{"formula": "Pt", "source": "measured", "density [g/cm³]": 21}
{"formula": "InPO4", "source": "measured", "density [g/cm³]": 4.9}
{"formula": "Ti2SC (211 MAX phase)", "source": "measured", "density [g/cm³]": 4.62}
{"formula": "Mn (δ, 1413 K)", "source": "measured", "density [g/cm³]": 6.235}
{"formula": "K2Ta2O3F6 (Pnma)", "source": "measured", "density [g/cm³]": 4.79}
{"formula": "UO2(IO3)2(H2O) (β, pyramidal, 291 K)", "source": "measured", "density [g/cm³]": 5.052}
{"formula": "Ga2Sn2S5 (orthorhombic, experimental)", "source": "measured", "density [g/cm³]": 4.3}
{"formula": "BaCa2Al6Si9O30(H2O)2 (armenite, from X-ray cell)", "source": "measured", "density [g/cm³]": 2.75}
{"formula": "TeO2 (amorphous, film, sputtered in 20:80 O2:Ar, annealed at 100 C)", "source": "measured", "density [g/cm³]": 5.58}
{"formula": "V2N (specific gravity)", "source": "measured", "density [g/cm³]": 5.99}
{"formula": "ZrP", "source": "measured", "density [g/cm³]": 5.498}
{"formula": "Si (bulk)", "source": "measured", "density [g/cm³]": 2.33}
{"formula": "MgF2 (293 K)", "source": "measured", "density [g/cm³]": 3.14}
{"formula": "PrSF (P4/nmm, tetragonal PbFCl type)", "source": "measured", "density [g/cm³]": 5.9}
{"formula": "ZnS (R3m, matraite (3R), calculated from cell for pure ZnS)", "source": "measured", "density [g/cm³]": 4.13}
{"formula": "ZnAl2Te4 (defect chalcopyrite, structure type marked uncertain)", "source": "measured", "density [g/cm³]": 4.95}
{"formula": "TiB2 (ceramic, bulk ceramic)", "source": "measured", "density [g/cm³]": 4.48}
{"formula": "Zn (P63/mmc, hexagonal close packed, X-ray density, 298 K)", "source": "measured", "density [g/cm³]": 7.134}
{"formula": "MnSO4(H2O)1 (szmikite, given as specific gravity)", "source": "measured", "density [g/cm³]": 2.87}
{"formula": "CuPbAsO4OH (Pnma, duftite)", "source": "measured", "density [g/cm³]": 6.4}
{"formula": "Pb10(SiO4)3(SO4)3F2 (hexagonal, calculated from X-ray cell)", "source": "measured", "density [g/cm³]": 7.061}
{"formula": "Al2SiO4F2 (topaz)", "source": "measured", "density [g/cm³]": 3.57}
{"formula": "PbTeO3 (plumbotellurite)", "source": "measured", "density [g/cm³]": 7.16}
{"formula": "Cr (bcc, 293 K)", "source": "measured", "density [g/cm³]": 7.19}
{"formula": "Cu4NiGe2S7 (monoclinic, calculated from X-ray cell)", "source": "measured", "density [g/cm³]": 4.44}
{"formula": "CaAl2Si7O18(H2O)6 (heulandite, printed as specific gravity)", "source": "measured", "density [g/cm³]": 2.2}
{"formula": "Te (crystalline, given as specific gravity)", "source": "measured", "density [g/cm³]": 6.25}
{"formula": "SiC (ceramic, hot-pressed, 98% SiC, zero porosity)", "source": "measured", "density [g/cm³]": 3.2}
{"formula": "GeO2 (P42/mnm, rutile structure, 298 K)", "source": "measured", "density [g/cm³]": 6.279}
{"formula": "MgSO4(H2O)7 (P212121, epsomite, artificial material)", "source": "measured", "density [g/cm³]": 1.677}
{"formula": "Am (fcc)", "source": "measured", "density [g/cm³]": 13.77}
{"formula": "MnO(OH) (groutite, measured specific gravity)", "source": "measured", "density [g/cm³]": 4.144}